Researchers measured BaCa2Si3O9 (walstromite, given as specific gravity) and found that its density is 3.7 g/cm³.
Researchers measured Se (β, hexagonal) and found that its density is 4.8 g/cm³.
Researchers measured Yb2O3 (Ia-3, cubic) and found that its density is 9.2 g/cm³.
Researchers measured Cs2CdGe3Se8 (orthorhombic, calculated from X-ray cell) and found that its density is 4.7 g/cm³.
Researchers measured Sb (rhombohedral, 298 K) and found that its density is 6.7 g/cm³.
Researchers measured Zn3Sb2 (specific gravity) and found that its density is 6.5 g/cm³.
Researchers measured Al (industrial-grade aluminium) and found that its density is 2.7 g/cm³.
Researchers measured SiO2 (amorphous, synthetic silica glass, initial density) and found that its density is 2.2 g/cm³.